By experiment, one obtains for Tb (P63/mmc, hcp, for Tb) an ordered moment of 9.5 μB.
By experiment, one obtains for CaCuO2 (for Cu) an ordered moment of 0.51 μB.
Measurements on CePd2Si2 (I4/mmm, ThCr2Si2 type, for Ce) yield an ordered moment of 0.62 μB.
Measurements on Ce2Fe14BH3.7 (P42/mnm, 16k2 site, for Fe, 30 K) yield an ordered moment of 2.1 μB.
Measurements on ErFeO3 (Pnma, for Fe, 43 K) yield an ordered moment of 4.6 μB.
By experiment, one obtains for Sr2IrO4 (I41/a, component along a of canted moment, not the total, for Ir, along a) an ordered moment of 0.202 μB.
By experiment, one obtains for ErSb (NaCl type, low temperature, for Er) an ordered moment of 7 μB.
Measurements on UPS (P4/nmm, ZrSiS type, for U) yield an ordered moment of 1.6 μB.